Reported measurements

Ru2Y (P63/mmc, C14) by measurement -> unit cell a = 5.26 Å, c = 8.79 Å
W5Si3 (P63/mcm, hexagonal) by measurement -> unit cell a = 7.19 Å, c = 4.85 Å
PbAs2S4 (sartorite, pseudocell) by measurement -> unit cell a = 19.52 Å, b = 4.16 Å, c = 7.88 Å
Ca5(PO4)3(OH) (hydroxylapatite, synthetic) by measurement -> unit cell a = 9.42 Å
TiOSO4 (orthorhombic) by measurement -> unit cell a = 6.34 Å, b = 10.94 Å, c = 5.15 Å
Ba4NdRu3O12 (R-3m, 12-layer perovskite) by measurement -> unit cell a = 5.9 Å, c = 29.2 Å
MnMoO4 (MnMoO4 II (high-pressure, monoclinic), quenched to ambient conditions) by measurement -> unit cell a = 4.82 Å
Ce2Fe12.65Mn4.35 (P63/mmc, Th2Ni17 type) by measurement -> unit cell a = 8.47 Å, c = 8.36 Å
Lu6Cu8Ge8 (Cu8Gd6Ge8 type) by measurement -> unit cell a = 13.66 Å, b = 6.58 Å, c = 4.11 Å
Al2Cu (tetragonal) by measurement -> unit cell a = 6.06 Å, c = 4.87 Å
Ag3.99Ba6Sn4.00S16 (cubic) by measurement -> unit cell a = 14.75 Å
Kr (Fm-3m, fcc, 20 K) by measurement -> unit cell a = 5.6 Å
Tl2Ba2Ca2Cu3O10 (Tl-2223, self-flux grown, nominal oxygen content) by measurement -> unit cell c = 35.67 Å
Sr(Co0.33Ta0.67)O3 (hexagonal ordered Ba(Sr0.33Ta0.67)O3 type) by measurement -> unit cell a = 5.63 Å, c = 6.94 Å
Ho5Co6Sn18 (I41/acd, polycrystal, Tb5Rh6Sn18 type, 295 K) by measurement -> unit cell a = 13.58 Å, c = 27.1 Å
Pb2GeS4 (α, monoclinic) by measurement -> unit cell b = 8.86 Å